Reported measurements

Task: give the experimental result for SiC (ceramic, mixed 4H and 6H, 2000 g load, 1.5 wt% C added, about 0.6 wt% O in powder).
Answer: Knoop hardness 21.09 GPa

Task: give the experimental result for MgO ((100) face, 100 gf load, approximate, scatter of 3 GPa).
Answer: Knoop hardness 8 GPa

Task: give the experimental result for BN (cubic, 100 g load).
Answer: Knoop hardness 46 GPa

Q: What Knoop hardness has been measured for C (Fd-3m, film, diamond)?
A: 65 GPa.